Reported measurements

| composition | reflectance [%], measured |
|---|---|
| Ag (at 600 nm) | 98.1 |
| Pt (polycrystal, at 600 nm, fcc, polished) | 70 |
| CuS (P63/mmc, at 400 nm, covellite, polarised, R2 of the R1-R2 pair) | 30.7 |
| FeS2 (Pa-3, pyrite, visible light in air) | 51.5 |
| Ag3SbS3 (R3c, at 580 nm, pyrargyrite, R1, lower of two polarised reflectances) | 26.4 |
| Pb5Sb8S17 (C2/c, at 580 nm, plagionite, R1, lower reflectance of anisotropic section) | 33.2 |
| Cd (at 474 nm) | 74 |
| Fe1.05Se0.2Te0.8 (at 400 nm, 20 K) | 20 |
| Pd (at 700 nm, polished surface, 293 K) | 68 |
| Ni (at 650 nm, polished mirror) | 65.9 |
| Al2SiO5 (at 589.3 nm, sillimanite) | 6.4 |
| Sb (at 630 nm) | 70 |